Values from experiment

## Cu (Fm-3m, fcc)
Experimental results
work function: 4.6 eV